Laboratory data

Task: give the experimental result for Mo ((112) face).
Answer: work function 4.4 eV

Task: give the experimental result for Ni.
Answer: work function 5.2 eV

Q: What work function has been measured for Pd (Fm-3m, fcc, thermal work function)?
A: 5 eV.

Q: What work function has been measured for YB6?
A: 2.5 eV.

Q: What work function has been measured for W (thermionic, paired with emission constant A)?
A: 4.5 eV.

Q: What work function has been measured for TiO2 ((441) face, polished and annealed)?
A: 4.6 eV.

Task: give the experimental result for W (Im-3m, (110) face, bcc).
Answer: work function 5.2 eV

Task: give the experimental result for Ni ((100) face).
Answer: work function 5 eV

Q: What work function has been measured for BaB6 (cubic, effective thermionic (Richardson) work function)?
A: 3.5 eV.

Task: give the experimental result for TiO2 ((100) face, polished and annealed, (1x7) reconstruction, reduced).
Answer: work function 5.5 eV

Q: What work function has been measured for B?
A: 4.5 eV.

Task: give the experimental result for Si ((311) face, 3x2 reconstructed surface, p-type).
Answer: work function 4.7 eV

Q: What work function has been measured for Pt (Richardson constant also fitted)?
A: 5.3 eV.

Task: give the experimental result for Cu (approximate, commonly accepted value).
Answer: work function 4.6 eV

Q: What work function has been measured for Ni (typical value)?
A: 5.2 eV.

Q: What work function has been measured for Fe?
A: 4.8 eV.